As measured, Zn (rolled) is found to have a density of 7135 kg/m³.
As measured, UN (theoretical density, 298 K) is found to have a density of 14420 kg/m³.
Al (polycrystal, 298 K) was studied experimentally, and its density equals 2712 kg/m³.
Mo (Im-3m, bcc, 293 K) was studied experimentally, and its density equals 10220 kg/m³.